[experimental] Ti (polycrystal, commercially pure 99.5 wt%, annealed): density = 4.5 g/cm³
[experimental] NaI (300 K): density = 3.7 g/cm³
[experimental] Na2CdGe2S6 (monoclinic, calculated from X-ray cell): density = 3.1 g/cm³
[experimental] K (293 K): density = 0.86 g/cm³
[experimental] BeO (theoretical (fully dense) density): density = 3 g/cm³
[experimental] RbAuCl4 (C2/c): density = 4 g/cm³
[experimental] TlNO3 (Pnma, III): density = 5.6 g/cm³
[experimental] BeO (reinforcement filament or whisker, from specific gravity): density = 3 g/cm³